{"formula": "Sn (298 K)", "source": "measured", "density [g/cm³]": 7.3}
{"formula": "CaLa2S4", "source": "measured", "density [g/cm³]": 4.61}